When GdBa2Cu3O7 (orthorhombic 123) is measured, the unit cell is a = 3.84 Å.
When CuAl6(PO4)4(OH)8(H2O)4 (turquoise, triclinic) is measured, the unit cell is a = 7.42 Å, b = 7.62 Å, c = 9.91 Å.
When Mg2B2O5 (triclinic) is measured, the unit cell is a = 6.16 Å, b = 9.22 Å, c = 3.12 Å.
Researchers measured CaBa(CO3)2 (alstonite) and found that its unit cell is a = 8.77 Å, b = 6.11 Å, c = 4.99 Å.
When CuS (P63/mmc, covellite) is measured, the unit cell is a = 3.79 Å, c = 16.33 Å.
Researchers measured KAl2Si3BO10(OH)2 (boromuscovite 1M) and found that its unit cell is a = 5.08 Å, b = 8.78 Å, c = 10.06 Å.
When RbNaS (P4/nmm, anti-PbFCl) is measured, the unit cell is a = 4.71 Å, c = 7.56 Å.
Researchers measured CaSiO3 (β, wollastonite, triclinic) and found that its unit cell is a = 7.88 Å, b = 7.27 Å, c = 7.03 Å.
Researchers measured PuTl3 (P63/mmc, disordered Mg type) and found that its unit cell is a = 3.46 Å, c = 5.52 Å.
Researchers measured FeBW (TiNiSi type) and found that its unit cell is a = 5.82 Å, b = 3.16 Å, c = 6.81 Å.
When Ca6MnBe4(SiO4)2(Si2O7)2(OH)2 (harstigite) is measured, the unit cell is a = 9.79 Å, b = 13.64 Å, c = 13.83 Å.
Researchers measured Na2B5O8(OH)(H2O)2 and found that its unit cell is a = 11.97 Å, b = 6.53 Å, c = 11.13 Å.
When Sr0.3Ba0.7Nb2O6 (undoped, a and b refined separately) is measured, the unit cell is a = 12.48 Å, b = 12.49 Å, c = 3.97 Å.
When Na2H2Co5Si8O22(OH)2 (amphibole) is measured, the unit cell is a = 9.83 Å, b = 18.09 Å, c = 5.3 Å.
Researchers measured YBa2Cu3O7 (orthorhombic) and found that its unit cell is a = 3.85 Å, b = 3.88 Å.
When Pb2P2S6 (monoclinic) is measured, the unit cell is b = 7.46 Å.
Researchers measured CoMn2O4 (tetragonal spinel) and found that its unit cell is c = 9.31 Å.
Researchers measured CaMn(BeOH)2Si5O13(H2O)2 (chiavennite, P21ab setting) and found that its unit cell is a = 8.73 Å, b = 31.33 Å, c = 4.9 Å.
Researchers measured K2NbOF5 (tetragonal) and found that its unit cell is a = 6.12 Å, c = 8.98 Å.
When FeS (mackinawite, tetragonal) is measured, the unit cell is a = 3.67 Å, c = 5.03 Å.
When Pb5(AsO4)3Cl (P63/m, mimetite) is measured, the unit cell is a = 10.26 Å, c = 7.44 Å.
When U3O8 (orthorhombic, subcell with Z = 2/3) is measured, the unit cell is a = 4.14 Å, b = 6.72 Å, c = 3.98 Å.
Researchers measured Cu2Pb2(SeO4)(SeO3)(OH)4 (schmiederite, monoclinic) and found that its unit cell is b = 5.71 Å.
Researchers measured Se (grey hexagonal) and found that its unit cell is a = 4.37 Å, c = 4.95 Å.